Experimental results

Pt (bulk) by measurement -> thermal conductivity 72 W/(m K)
B4C (ceramic, hot pressed, porosity <5%, 296 K) by measurement -> thermal conductivity 28 W/(m K)
Sb1.52Bi0.48Te2.91Se0.09 (polycrystal, lattice part, p-type, 0.1 wt% Pb doped, sintered pressed powder, along pressing direction, 298 K) by measurement -> thermal conductivity 0.92 W/(m K)
Mn (bcc, 298 K) by measurement -> thermal conductivity 7.8 W/(m K)
BaF2 (300 K) by measurement -> thermal conductivity 11 W/(m K)
Pb (chemical lead, commercial purity, 298 K) by measurement -> thermal conductivity 35 W/(m K)
Al2O3 by measurement -> thermal conductivity 27 W/(m K)
Fe (from smoothed fit to data, 1000 K) by measurement -> thermal conductivity 34 W/(m K)